Measured properties

- La3GeSb0.31Se7 (hexagonal, calculated from X-ray cell): density (experimental) 5.9 g/cm³
- Be3Al2Si6O18 (beryl, natural emerald, Cr-bearing, Salzburg): density (experimental) 2.7 g/cm³
- KAlSi3O8 (sanidine, monoclinic, 298 K): density (experimental) 2.6 g/cm³
- KMn2(CrO4)2(OH)(H2O) (C2/m, natrochalcite type): density (experimental) 3.2 g/cm³
- LiMnPO4 (Pnma, lithiophilite, olivine type, measured specific gravity, natural mineral): density (experimental) 3.3 g/cm³
- Co (293 K): density (experimental) 8.8 g/cm³
- Np (298 K): density (experimental) 20 g/cm³
- CaSO4 (298 K): density (experimental) 3 g/cm³
- NH4Al(SO4)2(H2O)12 (tschernigite, cubic): density (experimental) 1.6 g/cm³
- Au (polycrystal, wrought, 99.99% pure): density (experimental) 19 g/cm³
- (NH4)2MoO4 (298 K): density (experimental) 2.3 g/cm³
- Cu2MgSiS4 (orthorhombic, from X-ray cell): density (experimental) 3.4 g/cm³
- Al (polycrystal, as-cast, grain size 1600 um): density (experimental) 2.7 g/cm³
- ThSiSe (tetragonal): density (experimental) 8 g/cm³
- PbWO4 (specific gravity): density (experimental) 8.2 g/cm³
- Al3Ti (I4/mmm, tetragonal): density (experimental) 3.4 g/cm³
- Ce2SiO4Te (orthorhombic, calculated from X-ray cell, 153 K): density (experimental) 6.4 g/cm³
- Hf(BH4)4 (cubic): density (experimental) 1.9 g/cm³
- RuSb2 (Pnnm, loellingite, 298 K): density (experimental) 9.2 g/cm³
- BiTeI (P3): density (experimental) 6.9 g/cm³
- La (298 K): density (experimental) 6.2 g/cm³
- NaAl3(PO4)2(OH)4(H2O)2 (P41212, wardite, X-ray density): density (experimental) 2.8 g/cm³
- Ca3Cr2Si3O12 (Ia-3d, garnet (uvarovite)): density (experimental) 3.8 g/cm³
- K2BaSnS4 (trigonal, calculated from the unit cell, 153 K): density (experimental) 3.3 g/cm³